Measurements on Al9BaNi2 (P6/mmm, for Ni-Al) yield a bond length of 2.29 Å.
By experiment, one obtains for Li2BeF4 (for Be-F) a bond length of 1.56 Å.